Reported measurements

formula & method & density [kg/m³] \\
\hline
Al23O27N5 (ceramic) & experiment & 3673 \\
Sb (rhombohedral) & experiment & 6692 \\